Q: What activation energy of diffusion has been measured for Nb (Im-3m, bcc, dilute tritium, for T)?
A: 135 meV.